Laboratory data

Measurements on Li2C2 (orthorhombic) yield a formation enthalpy of -14.2 kcal/mol.

Measurements on Bi2S3 (298 K) yield a formation enthalpy of -37.2 kcal/mol.

By experiment, one obtains for Fe4N (298 K) a formation enthalpy of -2.65 kcal/mol.

Measurements on FeS (troilite, α) yield a formation enthalpy of -24 kcal/mol.

By experiment, one obtains for NpBr4 (298 K) a formation enthalpy of -184.5 kcal/mol.

By experiment, one obtains for SnO2 (rutile) a formation enthalpy of -138.8 kcal/mol.

Measurements on UOF2(H2O) (298 K) yield a formation enthalpy of -420.9 kcal/mol.

Measurements on UO3 (ε, triclinic, 298 K) yield a formation enthalpy of -291 kcal/mol.

By experiment, one obtains for USi2 (298 K) a formation enthalpy of -31.1 kcal/mol.

Measurements on Li2SO4(H2O) (298 K) yield a formation enthalpy of -414.8 kcal/mol.

Measurements on MgAl2O4 (Fd-3m, spinel, 298.15 K) yield a formation enthalpy of -553.1 kcal/mol.

Measurements on CaO (Fm-3m, rock salt) yield a formation enthalpy of -151.7 kcal/mol.

By experiment, one obtains for CdTe (F-43m, sphalerite) a formation enthalpy of -24.3 kcal/mol.

Measurements on CdI2 (SOL-A, 298 K) yield a formation enthalpy of -48.8 kcal/mol.

Measurements on KBr yield a formation enthalpy of -95.31 kcal/mol.

Measurements on Zn(OH)2 (amorphous, 298 K) yield a formation enthalpy of -150.5 kcal/mol.

By experiment, one obtains for AlCl3(NH3)6 (298 K) a formation enthalpy of -363.4 kcal/mol.

By experiment, one obtains for WO2 (298 K) a formation enthalpy of -131 kcal/mol.

Measurements on TeBr4 yield a formation enthalpy of -50 kcal/mol.

Measurements on SiC (hexagonal) yield a formation enthalpy of -15.8 kcal/mol.

Measurements on Ba(IO3)2 (298 K) yield a formation enthalpy of -264.5 kcal/mol.

By experiment, one obtains for Ta2N (298 K) a formation enthalpy of -65 kcal/mol.

By experiment, one obtains for K2UO4 (298 K) a formation enthalpy of -451.39 kcal/mol.

By experiment, one obtains for OsS2 (298 K) a formation enthalpy of -34.9 kcal/mol.

By experiment, one obtains for Te (amorphous, relative to crystalline Te, 298 K) a formation enthalpy of 2.7 kcal/mol.

Measurements on CaO2 yield a formation enthalpy of -157.4 kcal/mol.

Measurements on NbN (298 K) yield a formation enthalpy of -55.9 kcal/mol.

Measurements on Mg3Sb2 yield a formation enthalpy of -68 kcal/mol.

Measurements on DyBr3 (298 K) yield a formation enthalpy of -209 kcal/mol.

By experiment, one obtains for Mn(OH)2 (precipitated, nominally amorphous, 298 K) a formation enthalpy of -166.2 kcal/mol.

By experiment, one obtains for H3PO3 a formation enthalpy of -230 kcal/mol.

Measurements on AlN (291 K) yield a formation enthalpy of -80 kcal/mol.